$E_g$(K2Cd3Te4) = 2.26 eV. Cadmium iodide exhibits a band gap of 3.5 eV.